Measured properties

Experiment gives Si (donor, interstitial Fe, quenched from 1200 C, for Fe) a defect level above the valence band of 0.4 eV.

Experiments find that Ge (singly ionized acceptor level (Cu-), for Cu) has a defect level above the valence band of 0.044 eV.

Experiments find that GaAs (deep acceptor, for Co, 300 K) has a defect level above the valence band of 0.16 eV.

Experiment gives SiC (F-43m, 3C, acceptor, deep level, for B) a defect level above the valence band of 0.73 eV.